Measured properties

formula & method & superconducting temperature [K] \\
\hline
Hg (α (rhombohedral)) & experiment & 4.15 \\
YBa2Cu3O7 (film, zero resistance) & experiment & 84 \\